Measured properties

## SiO2 (amorphous, at 213.86 nm, 293 K)
Measured results
refractive index: 1.5343

## K2Si4O9(H2O) (orthorhombic, anisotropic crystal)
Measured results
refractive index: 1.53

## Al(OH)Si2O5(H2O)2 (at 589 nm, greatest principal value)
Measured results
refractive index: 1.588

## ZnSe (polycrystal, pressed powder, infrared, 0.7-17 um window range)
Measured results
refractive index: 2.4

## Al2Si2O5(OH)4 (at 589 nm, dickite, middle principal value)
Measured results
refractive index: 1.562

## Y2O3 (at 500 nm, 298 K)
Measured results
refractive index: 1.947

## CaSO4(H2O)0.5 (at 589 nm, bassanite, along c)
Measured results
refractive index: 1.57

## Fe2(SO4)3(H2O)9 (at 671 nm, coquimbite, along c)
Measured results
refractive index: 1.5508

## SiO2 (amorphous, film, CVD from SiCl2H2+N2O at 900 C, contains Cl)
Measured results
refractive index: 1.46

## Fe3AlC0.8 (at 555 nm)
Measured results
refractive index: 1.85

## Al2Si2O5(OH)4 (powder, kaolinite, china clay)
Measured results
refractive index: 1.56

## InP (at 24790 nm)
Measured results
refractive index: 2.429

## Ca4La(PO4)3O (P63/m, Nd-doped laser crystal, in the basal plane)
Measured results
refractive index: 1.699

## MnAl(PO4)(OH)2(H2O) (at 589 nm, eosphorite, middle principal value)
Measured results
refractive index: 1.648

## Be2SiO4 (at 589 nm, phenakite, in the basal plane)
Measured results
refractive index: 1.654

## KNbO3 (at 632.8 nm, along b)
Measured results
refractive index: 2.1685

## Mn7(AsO4)2(OH)8 (at 589 nm, allactite, greatest principal value)
Measured results
refractive index: 1.78

## KAl2BSi3O10(OH)2 (at 589 nm, boromuscovite, natural, mixed 1M and 2M1 polytypes, least principal value)
Measured results
refractive index: 1.557

## Ca8(B6O11)3Cl4(H2O)4 (P1, at 589 nm, parahilgardite, greatest principal value)
Measured results
refractive index: 1.664

## NaEuF4 (P-6, hexagonal, in the basal plane)
Measured results
refractive index: 1.492

## Na2CO3 (C2/m, at 589 nm, natrite, greatest principal value)
Measured results
refractive index: 1.543

## BeAl2O4 (at 589 nm, chrysoberyl, least principal value)
Measured results
refractive index: 1.75

## FeO(OH) (Pnma, at 589 nm, goethite, middle principal value)
Measured results
refractive index: 2.394

## Be3Al2(SiO3)6 (P6/mcc, at 589 nm, beryl, natural emerald, Chivor, Colombia, in the basal plane)
Measured results
refractive index: 1.579

## Al (at 560 nm, 273 K)
Measured results
refractive index: 1.02

## Ge25Se75 (amorphous, at 3000 nm)
Measured results
refractive index: 2.37

## RbClO4 (at 656 nm, orthorhombic, greatest principal value)
Measured results
refractive index: 1.4715

## Na2Ca(CO3)2 (at 589 nm, hexagonal, in the basal plane)
Measured results
refractive index: 1.547

## CsEu(SO4)2(H2O)4 (P21/c, at 665 nm, middle principal value)
Measured results
refractive index: 1.542

## SiO2 (at 458 nm, quartz)
Measured results
refractive index: 1.556

## ZnO (at 589 nm, hexagonal, in the basal plane)
Measured results
refractive index: 2.0036

## CaF2 (approximate)
Measured results
refractive index: 1.4